Values from experiment

Measurements on BaBr2 yield a heat of fusion of 32.2 kJ/mol.

Measurements on CaCl2 yield a heat of fusion of 28.54 kJ/mol.